Values from experiment

UNiAl by measurement -> magnetic order antiferromagnetic
GdSb by measurement -> magnetic order antiferromagnetic